Laboratory data

formula & method & diffusion coefficient [cm²/s] \\
\hline
AgMg (50.08 at.% Mg, for Ag, 973.2 K) & experiment & 4.02e-10 \\
Cu0.72Zn0.28 (for Zn, 973 K) & experiment & 2.67e-10 \\
Fe (for N, 973 K) & experiment & 2.5e-07 \\
Ag0.94Cu0.06I (for Cu, 573 K) & experiment & 2.2e-05 \\
Cr2O3 (lattice diffusion, oxygen activity 1e-5, first crystal of pair, for Cr, 1373 K) & experiment & 4.7e-18 \\
Pd0.649Au0.351 (foil prehistory unknown, for H, 310 K) & experiment & 2.7e-08 \\
Pb (chemical diffusion, 3.0 at.% Mg, for Mg, 523 K) & experiment & 1.1e-09 \\
Fe (Armco iron, gas carburized, for C, 1373 K) & experiment & 4.5e-07 \\
Si (effective, P-doped 1e20 cm-3, for Co, 973 K) & experiment & 2e-09 \\
SiC (effective, fast branch, for Be, 2073 K) & experiment & 2e-09 \\
Ag0.892Cd0.108 (partial (intrinsic) coefficient in concentration gradient, for Cd, 1086.6 K) & experiment & 5.76e-09 \\
MgO (undoped, for Mg, 1620 K) & experiment & 3.6e-13 \\
NiCr2O4 (self-diffusion, for Ni, 1273 K) & experiment & 1.4e-13 \\
Cu2O (for Cu, 1073 K) & experiment & 1.9e-09 \\
Be (α, Au-implanted, dilute Au, for Au, along a, 938 K) & experiment & 2.8e-12 \\
Pd0.812Au0.188 (foil prehistory unknown, for H, 310 K) & experiment & 3.5e-07 \\
La0.6Sr0.4Co0.8Ni0.2O3 (tracer, oxygen-deficient (3-delta), pO2 70 kPa, for O, 1073 K) & experiment & 1e-07 \\
Si (effective, P-doped 8e14 cm-3, intrinsic at temperature, for Mn, 973 K) & experiment & 7e-08 \\
Li0.1WO3 (film, chemical diffusion coefficient, sol-gel film, for Li) & experiment & 1.7e-09 \\
Au (chemical diffusion, initial 20.1 at% Pt, for Pt, 1013 K) & experiment & 4.7e-12 \\
Cr2N (polycrystal, chemical diffusion, for N, 1473 K) & experiment & 4.2e-08 \\
Hg0.8Cd0.2Te (near-surface, scraped or ion-bombarded samples, for Hg, 420 K) & experiment & 1.5e-11 \\
Fe (Im-3m, α, partial diffusion coefficient, for Ti, 1573 K) & experiment & 1.8e-08 \\
Zr (P63/mmc, α, for Ni, in the basal plane, 1123 K) & experiment & 1.6e-06 \\
Al (interdiffusion, near 0 at.% Zn, for Zn, 603 K) & experiment & 1.84e-11 \\
HgTe (interdiffusion, chalcogen saturated, extrapolated to pure compound, for Se, 723 K) & experiment & 3e-09 \\
Sn (I41/amd, β, for Cu, along c, 423 K) & experiment & 8.57e-06 \\
GaN (Mg+N implanted, gyrotron anneal only, 500 nm below Matano plane, for Mg, 1773 K) & experiment & 1.2e-12 \\
KAlSi3O8 (orthoclase, natural Or94 grains in alkali salt fluid, cylindrical model, for K, 1073 K) & experiment & 2.1e-13 \\
Al (interdiffusion, near 0 at.% Zn, for Zn, 813 K) & experiment & 6.1e-09 \\
Fe0.62Mn0.38 (γ, intrinsic diffusion coefficient in alloy, for Mn, 1363 K) & experiment & 1.55e-11 \\
Nb (for O, 2173 K) & experiment & 4.34e-05 \\